Measured properties

[measured] FeCr (P42/mnm, σ): unit cell = a = 8.79 Å, c = 4.559 Å
[measured] Al2Si4O10(OH)2 (pyrophyllite, monoclinic): unit cell = a = 5.17 Å, b = 8.95 Å, c = 18.64 Å
[measured] U0.76Pu0.19Am0.03Np0.02O2 (Fm-3m, ceramic, fluorite): unit cell = a = 5.46 Å
[measured] BaCe0.5Nb0.5O3 (perovskite, cubic or pseudocubic cell): unit cell = a = 4.293 Å